## KH2PO4 (constant stress (unclamped), in the basal plane)
Measured results
static permittivity: 42

## CaTiO3 (300 K)
Measured results
static permittivity: 180

## BaF2 (Fm-3m, fluorite, 298 K)
Measured results
static permittivity: 7.359

## Mg2TiO4 (ceramic)
Measured results
static permittivity: 14